Tm (ideal, residual resistivity subtracted, 250 K) | lab-measured | resistivity 55 μΩ cm
Ti3AlC2 (312 MAX phase, 300 K) | lab-measured | resistivity 38.7 μΩ cm
Pu (γ, face-centred orthorhombic, 573 K) | lab-measured | resistivity 110 μΩ cm
Pt (conductivity, pure metal, 373 K) | lab-measured | resistivity 14 μΩ cm